Measured properties

ZrMn2 (3d5/2, relative to Fermi level, for Zr) by measurement -> core-level binding energy 178.7 eV
TaC (4f7/2, for Ta) by measurement -> core-level binding energy 23.49 eV
Ni70Au30 (4f5/2, for Au) by measurement -> core-level binding energy 87.3 eV
NaNO2 (N 1s, referenced to C 1s = 284.6 eV, for N) by measurement -> core-level binding energy 403.3 eV
As (amorphous, film, 3d, As2-deposited capping layer, for As) by measurement -> core-level binding energy 41.8 eV
S (2p3/2, from valence band top, for S) by measurement -> core-level binding energy 162.5 eV
C (film, graphene, C 1s, graphene on nickel silicide/SiC(0001), for C) by measurement -> core-level binding energy 284.5 eV
In (4d, metallic indium reference, for In) by measurement -> core-level binding energy 16.7 eV
Sc2O3 (O 1s, average of database entries, for O) by measurement -> core-level binding energy 529.7 eV
Ce (3d5/2, for Ce) by measurement -> core-level binding energy 884 eV
K2NaPdF6 (2p3/2, for K) by measurement -> core-level binding energy 293 eV
MnO2 (β, 2p1/2, for Mn) by measurement -> core-level binding energy 653.9 eV